Values from experiment

Experiment gives KCl (Fm-3m, rock salt, Hill average from single-crystal elastic constants, 298 K) a Poisson's ratio of 0.28. Experiment gives Si3N4 (ceramic, dense) a Poisson's ratio of 0.3. Experiments find that SiC (ceramic, sintered, 1073 K) has a Poisson's ratio of 0.165. Experiments find that Pt0.552Rh0.448 (30 wt% Rh, 1073 K) has a Poisson's ratio of 0.345. Experiment gives Al2O3 (ceramic, 99.7% purity) a Poisson's ratio of 0.23. Experiments find that Al2O3 (ceramic, 99% alumina substrate) has a Poisson's ratio of 0.22. Experiment gives KMg3AlSi3O10(OH)2 (phlogopite, natural mineral, Slyudyanka) a Poisson's ratio of 0.3. Experiment gives Y2O3 (ceramic) a Poisson's ratio of 0.31.